As measured, CaSO4(H2O)2 (gypsum) is found to have a thermal conductivity of 1.51 W/(m K).
As measured, Ca10Mg2Al4Si9O34(OH)4 (idocrase, 298 K) is found to have a thermal conductivity of 2.53 W/(m K).
As measured, Y0.065Zr0.935O1.9675 (ceramic, sintered powder, 500 K) is found to have a thermal conductivity of 1.9 W/(m K).
As measured, KCl (cubic, 300 K) is found to have a thermal conductivity of 6.7 W/(m K).